Experimental results

compound, source, optical gap [eV]
CdS (300 K), experimental, 2.42
"ZnS (film, Mn-doped, direct, mixed zincblende-wurtzite, mostly wurtzite, deposited at 450 C, Tauc plot)", experimental, 3.5
"ZnIn2S4 (powder, hexagonal, Kubelka-Munk, exponent 1/2 plot; nanosheet microspheres, diffuse reflectance)", experimental, 2.46
"ZnO (film, direct; Cu-doped p-type, about 3.0 at% Cu, annealed 500 °C, UV-Vis absorption)", experimental, 3.16
"WO3 (film, indirect, annealed at 500 °C, oxygen-deficient, Tauc plot)", experimental, 3.04
"Sb2Se3 (film, deposited at 475 C source temperature, transmission, 298 K)", experimental, 1.18
"TlAsTe2 (amorphous, 300 K)", experimental, 0.62
"As2Te3 (amorphous, Tauc extrapolation, quadratic law, optical absorption, 298 K)", experimental, 0.82